Reported measurements

In the laboratory, GdMnO3 (orthorhombic, ordering of Gd moments, below Mn ordering, for Gd) shows a Néel temperature of 8.2 K.
According to lab measurements, MnPS3 has a Néel temperature of 78 K.